Experimental results

Experiments find that Ge (split-off) has a hole mass of 0.092 m_e.
Experiment gives GaAs a hole mass of 0.52 m_e.
Experiments find that Bi2Te3 (band curvature mass, one valley, longitudinal, 298 K) has a hole mass of 0.21 m_e.
Experiments find that Si (light holes, 300 K) has a hole mass of 0.16 m_e.